Reported measurements

formula, source, electronic permittivity
"Al0.24Ga0.76N (film, along c)", measured, 4.5
"SnO2 (P42/mnm, rutile, along c)", measured, 4.175
"PbSe (film, 8.7e+17 carriers per cm³, p-type epitaxial on NaCl, oscillator fit)", measured, 23.4
MgO, measured, 2.95
BaO (square of refractive index), measured, 4
"HgTe (F-43m, zincblende, 300 K)", measured, 15
"SrSe (Fm-3m, rock salt (B1))", measured, 4.33
KF, measured, 1.85
"Sb2S3 (along c, 320 K)", measured, 9.5
"GaN (P63mc, wurtzite, along c)", measured, 5.47
"PbI2 (2H, in the basal plane)", measured, 6.1
"CaCO3 (calcite, extrapolated from visible refractive index, along c)", measured, 2.182
"Si (Fd-3m, diamond, square of refractive index, 300 K)", measured, 11.7
"GaP0.28As0.72 (n below 1e16 cm-3, 300 K)", measured, 10.2
"GaN (P63mc, wurtzite, along c, 300 K)", measured, 5.2
"LiF (Fm-3m, NaCl structure, 290 K)", measured, 1.93
Mg2Ge, measured, 13.9
CaO, measured, 3.33
"Al0.15Ga0.85N (film, hexagonal, epitaxial on c-sapphire, in the basal plane)", measured, 4.98
RbBr (squared refractive index extrapolated from visible to infinite wavelength), measured, 2.34
Kr (solid), measured, 1.8
"RbBr (Fm-3m, NaCl type)", measured, 2.3
LiCl, measured, 2.79
"MoO3 (average over directions, 300 K)", measured, 5